| composition | heat of fusion [kcal/mol], measured |
|---|---|
| Tm | 4.22 |
| ICl (P21/c, β) | 2.27 |
| ReOF4 | 3.25 |
| SO3 | 1.9 |
| Nd (β) | 1.707 |
| GaI3 | 5.3 |
| NiSi | 10.277 |
| LuF3 | 8 |
| Ni(NO3)2(H2O)6 | 10.6 |
| S | 0.4 |
| Gd | 2.44 |
| TlF (β) | 3.32 |
| SnI4 | 4.6 |
| Ce | 1.238 |
| Re (hexagonal) | 7.9 |
| Tm | 4.025 |